Reported measurements

Researchers measured Fe2SiO4 (Fd-3m, ahrensite, for Fe-O) and found that its bond length is 2.125 Å.